Measured properties

As measured, Ag (under normal conditions) is found to have a thermal conductivity of 429 W/(m K).
Ti2AlN (defective sample, low residual resistivity ratio, 298 K) was studied experimentally, and its thermal conductivity equals 34 W/(m K).
GaN (P63mc, wurtzite, 300 K) was studied experimentally, and its thermal conductivity equals 160 W/(m K).
Se (298 K) was studied experimentally, and its thermal conductivity equals 2.1 W/(m K).
As measured, NbC (cubic, 293 K) is found to have a thermal conductivity of 14.24 W/(m K).
As measured, C (monolayer, graphene, single layer supported on PMMA, CVD, in the basal plane) is found to have a thermal conductivity of 365 W/(m K).
As measured, SiC (6H, high purity, in the basal plane, 100 K) is found to have a thermal conductivity of 2900 W/(m K).
As measured, Pd (room temperature or 0-100 C mean) is found to have a thermal conductivity of 70.3 W/(m K).
As measured, NaF (high-purity crystal 7204205W, 12.5 K) is found to have a thermal conductivity of 17300 W/(m K).
As measured, Ga2O3 (β, undoped, Czochralski-grown, along [001], 298 K) is found to have a thermal conductivity of 17.6 W/(m K).
V (298 K) was studied experimentally, and its thermal conductivity equals 31.1 W/(m K).
As measured, Y3Al5O12 (ceramic, 120 K) is found to have a thermal conductivity of 30.3 W/(m K).
CaF2 (cubic, 250 K) was studied experimentally, and its thermal conductivity equals 13 W/(m K).
B4C (ceramic, dense, fine-grained, typical value, 1773 K) was studied experimentally, and its thermal conductivity equals 15 W/(m K).
As measured, Cu2CdSnSe4 (300 K) is found to have a thermal conductivity of 2.79 W/(m K).
Sn (pure, 473.15 K) was studied experimentally, and its thermal conductivity equals 56.987 W/(m K).
NbCoNi0.05Sn (F-43m, polycrystal, half-Heusler, total, ball-milled and spark plasma sintered, 1023 K) was studied experimentally, and its thermal conductivity equals 4.48 W/(m K).
As measured, Ca3NbGa3Si2O14 is found to have a thermal conductivity of 1.8 W/(m K).
H2O (ice, solid) was studied experimentally, and its thermal conductivity equals 2.1 W/(m K).
As measured, C (diamond, 450 K) is found to have a thermal conductivity of 1300 W/(m K).
As measured, Pt (2000 K) is found to have a thermal conductivity of 86 W/(m K).
As measured, WC (ceramic, approximate, dense, depends on metal/carbon ratio, 1773 K) is found to have a thermal conductivity of 50 W/(m K).
As measured, Sn24P19.3Br4I4 (clathrate) is found to have a thermal conductivity of 0.45 W/(m K).
As measured, SiO2 (quartz, in the basal plane, 524 K) is found to have a thermal conductivity of 3.62 W/(m K).
BeO (773 K) was studied experimentally, and its thermal conductivity equals 65.4 W/(m K).
ZrSiO4 (I41/amd, ceramic, zircon, 373 K) was studied experimentally, and its thermal conductivity equals 5.8 W/(m K).
Y3Al5O12 (ceramic, 1.1% Nd-doped, transparent ceramic, 873 K) was studied experimentally, and its thermal conductivity equals 4.6 W/(m K).
Sb2Te3 (R-3m, tetradymite, 300 K) was studied experimentally, and its thermal conductivity equals 2.4 W/(m K).
AgGaTe2 (I-42d, chalcopyrite) was studied experimentally, and its thermal conductivity equals 1.85 W/(m K).
As measured, SiC (single crystal or low-porosity sintered, 373 K) is found to have a thermal conductivity of 201 W/(m K).
Y (polycrystal, 173.2 K) was studied experimentally, and its thermal conductivity equals 16.5 W/(m K).
As measured, Al (EC (electrical conductor) grade, 293 K) is found to have a thermal conductivity of 243 W/(m K).